In the laboratory, C (graphite, isothermal, pressure derivative assumed 4) shows a bulk modulus of 31 GPa. In the laboratory, Cu (298 K) shows a bulk modulus of 133 GPa. According to lab measurements, Na has a bulk modulus of 6.5 GPa. According to lab measurements, NaCl (isothermal, converted from adiabatic, 294 K) has a bulk modulus of 24 GPa. According to lab measurements, Be3Al2Si6O18 (beryl, isothermal) has a bulk modulus of 170 GPa. According to lab measurements, KCl (from single-crystal elastic constants, 195 K) has a bulk modulus of 19 GPa. According to lab measurements, Ti3SiC2 (P63/mmc) has a bulk modulus of 206 GPa. According to lab measurements, SrTiO3 (perovskite, adiabatic aggregate value) has a bulk modulus of 174 GPa. In the laboratory, PbF2 (Fm-3m, fluorite, adiabatic, from single-crystal elastic constants, 300 K) shows a bulk modulus of 61 GPa. In the laboratory, Pd77.5Cu6Si16.5 (amorphous) shows a bulk modulus of 182 GPa. According to lab measurements, NaCl (isothermal, 298 K) has a bulk modulus of 24 GPa. In the laboratory, ZnO (P63mc, wurtzite, Voigt average from measured single-crystal stiffnesses) shows a bulk modulus of 128 GPa. According to lab measurements, Pd (polycrystal, 298 K) has a bulk modulus of 189 GPa. In the laboratory, HgSe shows a bulk modulus of 54 GPa. According to lab measurements, SrCl2 (Fm-3m) has a bulk modulus of 34 GPa. According to lab measurements, HfW2O8 (α, softened near order-disorder transition, 430 K) has a bulk modulus of 48 GPa. According to lab measurements, Pt (Rydberg-Vinet fit, updated ruby pressure scale, 300 K) has a bulk modulus of 271 GPa. In the laboratory, MgTi2O5 (Cmcm, karrooite (pseudobrookite type), disordered cations, K' fixed at 4) shows a bulk modulus of 158 GPa. According to lab measurements, Mg (polycrystal, 293 K) has a bulk modulus of 34 GPa. In the laboratory, C (Fd-3m, diamond, from measured elastic constants) shows a bulk modulus of 442 GPa. In the laboratory, Mg1.78Fe0.22SiO4 (Fd-3m, ringwoodite, adiabatic, hydrous with 0.93 wt% H2O) shows a bulk modulus of 169 GPa. In the laboratory, MgAl2O4 shows a bulk modulus of 196 GPa. According to lab measurements, MgO (polycrystal, isothermal) has a bulk modulus of 169 GPa. In the laboratory, Fe3Al2(SiO4)3 (Ia-3d, almandine garnet, adiabatic) shows a bulk modulus of 176 GPa. According to lab measurements, AgMg (beta', 450 K) has a bulk modulus of 63 GPa. In the laboratory, Fe3O4 shows a bulk modulus of 182 GPa. In the laboratory, PbS (Fm-3m, rock-salt) shows a bulk modulus of 48 GPa. In the laboratory, Mg2SiO4 (forsterite) shows a bulk modulus of 123 GPa. In the laboratory, Re (hcp) shows a bulk modulus of 334 GPa. In the laboratory, Al2O3 (ceramic, 99.8% Al2O3, 0.2% MgO, 96% dense, 293 K) shows a bulk modulus of 250 GPa. In the laboratory, KH (6-coordinate) shows a bulk modulus of 16 GPa. According to lab measurements, Ge has a bulk modulus of 77 GPa.